By experiment, one obtains for InP ((110) face, n-type, vacuum-cleaved surface, with Au, 300 K) a Schottky barrier for electrons of 0.49 eV. Measurements on GaAs (vacuum-cleaved surface, with Be, 298 K) yield a Schottky barrier for electrons of 0.81 eV.